Values from experiment

formula, source, band gap [eV]
"PbS (Fm-3m, NaCl type)", experimental, 0.42
ZnO (approximate value), experimental, 3.5
"GaAs (extrapolated to 0 K from intrinsic carrier concentration slope, Hall effect and conductivity)", experimental, 1.53
Sm2Ti2O5S2, experimental, 1.9
NaNbO3 (approximate), experimental, 3.28
"SiC (P63mc, 4H, indirect, approximate, 300 K)", experimental, 3.2
"In0.71Al0.29N (P63mc, film, 3.8e+18 carriers per cm³, wurtzite, zero-density gap, corrected for Burstein-Moss shift and band-gap renormalization, spectroscopic ellipsometry, 298 K)", experimental, 1.46
CdTe (near 0 K), experimental, 1.6
"InSb (from conductivity slope or optical absorption edge, not stated which, 298 K)", experimental, 0.18
"Si (cubic, indirect, 300 K)", experimental, 1.11
SiC (hexagonal), experimental, 3.26
"CuAlS2 (I-42d, chalcopyrite)", experimental, 3.46